When In0.53Ga0.47As (film, 2.5e+16 carriers per cm³, not intentionally doped, n-type, LPE on semi-insulating InP, Hall, 300 K) is measured, the electron mobility is 8500 cm²/(V s).

When InAs (pure material, 300 K) is measured, the electron mobility is 33000 cm²/(V s).

When GaAs (film, 7e+17 carriers per cm³, n-type, Si-doped, homoepitaxial on GaAs, Hall, 300 K) is measured, the electron mobility is 2500 cm²/(V s).

When GaAs (film, 2e+19 carriers per cm³, Te-doped n+, plasma-assisted epitaxy on GaAs, Hall) is measured, the electron mobility is 900 cm²/(V s).

When Ge (impurity-free, nondegenerate, Hall, 300 K) is measured, the electron mobility is 4500 cm²/(V s).

When SiC (α, high-purity, 300 K) is measured, the electron mobility is 500 cm²/(V s).

When SiC (P63mc, 4H, varies with doping density, in the basal plane, 300 K) is measured, the electron mobility is 800 cm²/(V s).

When SiC (F-43m, 1e+16 carriers per cm³, 3C, carriers is donor doping density) is measured, the electron mobility is 750 cm²/(V s).

When In0.53Ga0.47As (film, 2e+12 carriers per cm³, heavily Fe-doped LPE layer, approximate value, Hall, 300 K) is measured, the electron mobility is 6000 cm²/(V s).

Researchers measured Si (Fd-3m, diamond, n-type, 1e16 cm-3 impurities, approximate, 300 K) and found that its electron mobility is 1200 cm²/(V s).

When Si (doping below 1e15 per cm3, 298 K) is measured, the electron mobility is 1400 cm²/(V s).

Researchers measured HgIn2Te4 (defect chalcopyrite, 298 K) and found that its electron mobility is 200 cm²/(V s).

Researchers measured Nd3S4 (298 K) and found that its electron mobility is 3.2 cm²/(V s).

Researchers measured Ba8Al15Si31 (298 K) and found that its electron mobility is 7.4 cm²/(V s).

Researchers measured ZnO (film, Al-doped, pulsed laser deposited) and found that its electron mobility is 47.6 cm²/(V s).

When SnO2 (film, 3.2e+20 carriers per cm³, Sb-doped, 500 nm film on fused quartz, Hall) is measured, the electron mobility is 6.5 cm²/(V s).

Researchers measured InP (semi-insulating, Fe-doped, LEC-grown, Hall, 298 K) and found that its electron mobility is 2200 cm²/(V s).

When In2O3 (film, Zr-doped, 2.2 at.% Zr, on glass) is measured, the electron mobility is 80 cm²/(V s).

When Ga0.458In0.542As (film, 4.2e+15 carriers per cm³, nominally undoped, n-type, epitaxial on InP, Hall, 77 K) is measured, the electron mobility is 29000 cm²/(V s).

When AgBr (photoexcited carriers, impurity-limited, sample dependent, Hall, 4.2 K) is measured, the electron mobility is 100000 cm²/(V s).

Researchers measured InSb (77 K) and found that its electron mobility is 1000000 cm²/(V s).

Researchers measured ZnTe (F-43m, sphalerite, 298 K) and found that its electron mobility is 340 cm²/(V s).

When AlSb (298 K) is measured, the electron mobility is 300 cm²/(V s).

Researchers measured In0.52Al0.48As (1e+17 carriers per cm³, n-type, carriers is donor doping, 300 K) and found that its electron mobility is 900 cm²/(V s).